Values from experiment

composition	density (experimental) [g/cm³]
K2CuCl2SO4 (Pnma, chlorotionite)	2.69
K2FeO4	2.829
Pb (cubic, 296 K)	11.345
Pu (P21/m, alpha, 298 K)	19.786
AgCN	3.9
CaAl2O4 (monoclinic)	2.89
Mg3Al2Si3O12 (Ia-3d, garnet)	3.565
Ce (cubic)	6.757
CaS (cubic, 298 K)	2.59
Co (293 K)	8.93
PbSeO4 (Pnma, powder, β)	6.78
Fe3(SO4)4(H2O)14 (P-1, roemerite)	2.18